Reported measurements

Fe2O3 (against iron in stainless steel, for Fe) by measurement -> isomer shift 0.5 mm/s
GeI4 (129I resonance, relative to ZnTe source, for I, 85 K) by measurement -> isomer shift 0.48 mm/s
FeNb0.8W0.2O4 (Fe2+ doublet, relative to Rh matrix, for Fe, 77 K) by measurement -> isomer shift 1.06 mm/s
Fe0.91C0.09 (martensite, vs alpha-Fe; Fe without nn or nnn C, for Fe, 77 K) by measurement -> isomer shift 0.188 mm/s
SnBr4 (relative to alpha-Sn, for Sn) by measurement -> isomer shift -1 mm/s
SnO (film, α, relative to BaSnO3; SnO component of film annealed at 200 C, 3.0% oxygen, for Sn, 295 K) by measurement -> isomer shift 2.7 mm/s
Fe2O3 (powder, ε, orthorhombic, against metallic iron; Fe1 and Fe2 sites, for Fe, 298 K) by measurement -> isomer shift 0.37 mm/s
NiFeF5(H2O)2 (Fe3+ site, relative to metallic iron at RT, for Fe, 300 K) by measurement -> isomer shift 0.45 mm/s
Mg0.9Fe0.1SiO3 (garnet, relative to Fe; Fe3+; quenched from 18 GPa, 1800 C, for Fe, 298 K) by measurement -> isomer shift 0.31 mm/s
Eu2(CO3)3 (against Eu2O3, for Eu, 298 K) by measurement -> isomer shift -0.62 mm/s
Fe2F5(H2O)2 (Fe2+ site, relative to 57Co/Cu source, for Fe, 295 K) by measurement -> isomer shift 1.11 mm/s
Fe2O3 (R-3c, hematite, relative to alpha-Fe at 293 K; natural hematite in quarry trachyte, for Fe, 293 K) by measurement -> isomer shift 0.36 mm/s
Ca1.5GdCe0.5ZrFe4O12 (garnet, relative to alpha-Fe, octahedral site, for Fe, 298 K) by measurement -> isomer shift 0.422 mm/s
ZnTe (relative to I-125 in Cu source, for Te) by measurement -> isomer shift -0.16 mm/s
FeNb0.5W0.5O4 (Fe2+ doublet, two-doublet fit, relative to Rh matrix, for Fe, 573 K) by measurement -> isomer shift 0.63 mm/s
Fe0.95Ni0.05 (kamacite, against metallic Fe; approximate composition, for Fe, 298 K) by measurement -> isomer shift 0.02 mm/s
AuSe (powder, β, against Pt metal source, Au(I) site, alternative nested doublet fit, minor α-AuSe and Au impurity, for Au) by measurement -> isomer shift 0.96 mm/s
FeOOH (lepidocrocite (γ), relative to alpha-Fe, for Fe, 300 K) by measurement -> isomer shift 0.37 mm/s
ZnS (F-43m, sphalerite, 1-5% Fe impurity, doublet, relative to metallic iron, for Fe, 77 K) by measurement -> isomer shift 0.66 mm/s
Sr0.95Ca0.05Fe0.5Co0.5O2.67 (cubic perovskite, against alpha-Fe, nucleogenic 57Fe on Co sites, doublet C' of three-doublet fit, for Fe, 298 K) by measurement -> isomer shift 0.11 mm/s
SnS (relative to BaSnO3, for Sn, 295 K) by measurement -> isomer shift 3.23 mm/s
K4Fe(CN)6 (centre shift relative to sodium nitroprusside at 295 K, for Fe) by measurement -> isomer shift 0.21 mm/s
K3SbCl6 (relative to 121Sb in SnO2, for Sb, 80 K) by measurement -> isomer shift -17.8 mm/s
Ir (dilute 57Fe impurity in host metal, relative to metallic iron, for Fe, 298 K) by measurement -> isomer shift 0.214 mm/s
Gd2Fe14C (relative to alpha-Fe, 16k2 site, for Fe, 4.2 K) by measurement -> isomer shift 0 mm/s
CuFeS2 (I-42d, chalcopyrite, relative to metallic iron, for Fe, 300 K) by measurement -> isomer shift 0.2 mm/s
FeS2 (Pa-3, powder, pyrite, relative to alpha-Fe; natural pyrite in hot spring sediment, for Fe, 293 K) by measurement -> isomer shift 0.3 mm/s
EuAl2 (against Eu2O3, for Eu, 77 K) by measurement -> isomer shift -9.7 mm/s
Fe7Si8O22(OH)2 (grunerite, relative to Fe foil, Fe2+ at M(4), for Fe, 77 K) by measurement -> isomer shift 1.18 mm/s
EuSc2S4 (151Eu, Eu2+, against Eu2O3, for Eu, 298 K) by measurement -> isomer shift -13 mm/s
CaLaBaCu2.97Fe0.03O7 (P4/mmm, relative to metallic Fe at RT; doublet A, Fe at Cu(1) chain site, fourfold oxygen coordination, for Fe, 298 K) by measurement -> isomer shift 0.101 mm/s
Fe2O3 (hematite, relative to alpha-Fe; hematite component in soil, 2Cxg horizon min, for Fe, 298 K) by measurement -> isomer shift 0.36 mm/s